The band gap is 8.7 eV for Mg2SiO4 and 2.1 eV for Cu2O.